composition	defect level above the valence band (experimental) [eV]
Si (donor, approximate value, for Au)	0.4
SiC (shallow acceptor, Si site, approximate ionisation energy, for B)	0.3